AuSn is metallic, so its energy gap is 0 eV. For UAu₂In, the energy gap is zero. AuTl is a metal (E_g = 0 eV). The energy gap of Au₂Bi is 0 eV, as it is metallic.